The conduction band of silver aluminium selenide (AgAlSe2) lies around 2.55 eV above its valence band.

BiPdSe is metallic, so its band gap is 0 eV.